Laboratory data

composition & method & quadrupole splitting [mm/s] \\
\hline
FeOOH (Pnma, goethite (α), magnetically ordered sextet, printed negative, for Fe, 4.2 K) & experiment & 0.25 \\
Cu2SiTe3 (for Te) & experiment & 4.1 \\
SrFeO2.78 (Fe3+ site 1, for Fe, 298 K) & experiment & 1.07 \\
Gd2FeSbO7 (Fd-3m, powder, pyrochlore, for Fe, 298 K) & experiment & 0.79 \\